Measured properties

| composition | Schottky barrier for electrons [eV], experimental |
|---|---|
| Si (n-type Si, sputtered or evaporated contact, zero bias, ideality factor 1.05, with Cr, 298 K) | 0.58 |